Pd3Mn2 was studied experimentally, and its Néel temperature equals 593 K.
As measured, NiS (hexagonal, NiAs-related) is found to have a Néel temperature of 263 K.
As measured, (NH4)2FeCl5(H2O) (Pnma, upper of two listed transition temperatures) is found to have a Néel temperature of 7.25 K.
As measured, CeMg (Pm-3m, CsCl type) is found to have a Néel temperature of 20 K.
As measured, YbBa2Cu3O7 (rare-earth sublattice ordering) is found to have a Néel temperature of 0.35 K.
As measured, Ir22Mn78 (fct) is found to have a Néel temperature of 690 K.
As measured, Er2Mn2O7 (monoclinic) is found to have a Néel temperature of 5.47 K.
As measured, NH4CuCl3 (zero field) is found to have a Néel temperature of 1.3 K.
Cr2Se3 (rhombohedral) was studied experimentally, and its Néel temperature equals 43 K.
CeAl (in 2.2 kOe field) was studied experimentally, and its Néel temperature equals 10 K.
As measured, KFe11O17 is found to have a Néel temperature of 803 K.
MnCl2(H2O)4 was studied experimentally, and its Néel temperature equals 1.618 K.